- ZnO (P63mc, wurtzite, in the basal plane): electronic permittivity (experimental) 3.68
- KCl: electronic permittivity (experimental) 2.23